Experimental results

In the laboratory, Al (diffraction, 78 to 293 K) shows a Debye temperature of 405 K. According to lab measurements, AlN (polycrystal, hexagonal, from polycrystalline elastic constants, elastic) has a Debye temperature of 950 K.